Measured properties

In the laboratory, Si (p-type, electron-irradiated, Sn-doped, for vacancy-tin pair) shows a defect level above the valence band of 0.32 eV.

According to lab measurements, Si (donor, interstitial, activation energy, for Mo) has a defect level above the valence band of 0.28 eV.

In the laboratory, Si (hydrogenated Rh-doped sample, for RhH2 complex) shows a defect level above the valence band of 0.37 eV.

According to lab measurements, Ge (dopant ionization energy, extrinsic photoconductor, for Cu) has a defect level above the valence band of 0.041 eV.